Reported measurements

## Pb(UO2)2(PO4)2(H2O)4 (at 589 nm, przhevalskite, least principal value)
Measured results
refractive index: 1.739

## Ca(UO2)2(VO4)2(H2O)9 (at 589 nm, tyuyamunite, middle principal value)
Measured results
refractive index: 1.868